In the laboratory, Ce (Fm-3m, fcc, high-temperature fcc form, from atomic diameter, for Ce-Ce) shows a bond length of 3.6 Å.
In the laboratory, Tb2O3 (Ia-3, Tl2O3 type, for Tb-O) shows a bond length of 2.2 Å.
In the laboratory, Si (Si-III (gamma), cubic, metastable, after pressure release; 3 of 4 neighbours, for Si-Si) shows a bond length of 2.4 Å.
According to lab measurements, RhO2 (P42/mnm, rutile, metal-metal distance along c axis, undistorted rutile, for Rh-Rh, along c) has a bond length of 3.1 Å.
In the laboratory, Al4.8Si1.2O9.6 (Pbam, 2/1-mullite, tetrahedral T-O2, mixed Al/Si site, average structure, for (Al,Si)-O) shows a bond length of 1.7 Å.
In the laboratory, V3O5 (P2/c, low-temperature monoclinic, V(21)-O(12), two bonds, for V-O, 298 K) shows a bond length of 2 Å.
In the laboratory, Pb (for Pb-Pb) shows a bond length of 3.5 Å.
According to lab measurements, ZnSiP2 (I-42d, chalcopyrite, for Si-P, 298 K) has a bond length of 2.3 Å.
According to lab measurements, NbCl4 (short Nb-Nb pair distance, for Nb-Nb) has a bond length of 3.1 Å.
According to lab measurements, KNa3Al4Si4O16 (P63, nepheline, mean of T1 tetrahedron, for Al-O) has a bond length of 1.7 Å.
According to lab measurements, VO (Fm-3m, NaCl type, for V-O) has a bond length of 2 Å.
According to lab measurements, Ga2SnTa5 (I4/mcm, W5Si3 type, for Ta-Ta) has a bond length of 2.6 Å.